Reported measurements

Experiments find that Ar (solid, from Wannier series of Xe impurity) has an electron mass of 0.5 m_e.
Experiments find that SiC (P63mc, 6H, n-type, N-doped 6e16 cm-3, in the basal plane, 298 K) has an electron mass of 0.35 m_e.